{"formula": "Al (at 850 nm)", "source": "experimental", "refractive index": 2.1}
{"formula": "UO2SO3(H2O)4.5 (at 589 nm, least principal value)", "source": "experimental", "refractive index": 1.6}
{"formula": "GaN (at 400 nm)", "source": "experimental", "refractive index": 2.5}
{"formula": "KNd(SO4)2(H2O) (P21/c, at 591 nm, middle principal value, 298 K)", "source": "experimental", "refractive index": 1.6}
{"formula": "Lu3Al5O12 (at 193 nm, garnet)", "source": "experimental", "refractive index": 2.1}
{"formula": "Ca2B14O23(H2O)8 (at 589 nm, ginorite, least principal value)", "source": "experimental", "refractive index": 1.5}
{"formula": "CaCO3 (R-3c, at 200 nm, calcite, in the basal plane, 291 K)", "source": "experimental", "refractive index": 1.9}
{"formula": "Mn1.82Al1.86Mg0.24Fe0.09Si0.98O5(OH)4 (P63, at 589 nm, kellyite, greatest principal value)", "source": "experimental", "refractive index": 1.6}